compound	density (experimental) [g/cm³]
KBr (crystal at melting point, 1003 K)	2.473
Si (amorphous)	2
Cr23C6 (Fm-3m, D8_4)	7
Pb2U5O17(H2O)4 (Pnma, curite)	7.37
KFe3(SO4)2(OH)6 (jarosite)	3.2
LiAlSiO4 (β-eucryptite)	2.35
BaFe0.5W0.5O3 (perovskite, from unit-cell volume)	7.534
Cu (approximate specific gravity of mineral)	8.9
Al2Si2O5(OH)4 (dickite)	2.62
C60 (fullerite)	1.65
Na2S (Fm-3m, C1)	1.856
Mn3Ga2Ge3O12 (Ia-3d, garnet)	5.42
Ni (approximate mean of several sources)	8.8
Na2SiO3(H2O)9 (Ibca, orthorhombic)	1.646
Nb (300 K)	8.5553
Al2O3 (ceramic, 99% alumina, true density)	4